Measured properties

composition & method & defect level above the valence band [meV] \\
\hline
GaAs (acceptor, C on As site, for C) & experiment & 26.6 \\
GaAs (film, acceptor, apparent activation energy of hole emission, for Cr) & experiment & 780 \\
SiC (6H, acceptor, for B, 300 K) & experiment & 390 \\
GaAs (acceptor, As site, for C) & experiment & 27 \\
ZnTe (acceptor, anion site, for P) & experiment & 63 \\
GaP (acceptor, Cr3+ (d3), for Cr) & experiment & 1125 \\
GaAs (shallow acceptor, for Be, 5 K) & experiment & 28 \\
SiC (R3m, 15R, acceptor, first cubic site, for Al) & experiment & 223 \\
GaN (acceptor, Ga site, low concentration, for Mg) & experiment & 220 \\
Si (acceptor, shallowest reported, for B, 300 K) & experiment & 45 \\
Ge (acceptor, A(Cu,D2), ground state, for Cu-D2 complex) & experiment & 18.2 \\
C (diamond, acceptor, natural type IIb crystal, for B) & experiment & 368 \\
ZnSe (acceptor, on Zn site, for Li) & experiment & 114 \\
GaP (deep acceptor, Co3+ (d6), for Co) & experiment & 410 \\
GaP (acceptor, for Mg) & experiment & 59.9 \\
GaN (acceptor, approximate, for Mg) & experiment & 250 \\
GaN (film, acceptor, Ga site, acceptor concentration 4e19 cm-3, for Mg) & experiment & 170 \\
Al0.3Ga0.7As (acceptor, approximate, for Ge) & experiment & 80 \\
SiC (P63mc, 6H, acceptor, for B) & experiment & 320 \\
Si (acceptor, 0/-, substitutional, for B) & experiment & 45 \\
ZnO (film, acceptor, shallower of two in As-doped film, for As) & experiment & 115 \\
Al0.075Ga0.925N (film, acceptor, activation energy, for Mg) & experiment & 180 \\
CdTe (acceptor, A center, for Cd vacancy-Br_Te complex) & experiment & 119 \\
CuInS2 (film, acceptor, for In vacancy) & experiment & 116 \\
ZnO (film, 1.3e+17 carriers per cm³, acceptor, Sb-related, activation energy, p-type Sb-doped, 298-448 K, for Sb) & experiment & 212 \\
SiC (P63mc, 4H, acceptor, for Ga) & experiment & 250 \\
GaAs (acceptor, Si on As site, for Si) & experiment & 35 \\
Si (acceptor, for Ga) & experiment & 74.16 \\
InP (acceptor, for Zn, 10 K) & experiment & 46.4 \\
ZnSe (film, acceptor activation energy, for Sb) & experiment & 55 \\
GaN (film, acceptor, approximate thermal activation energy, Mg-doped, annealed at 800 C, for Mg) & experiment & 140 \\
CdTe (acceptor, for Cu) & experiment & 147 \\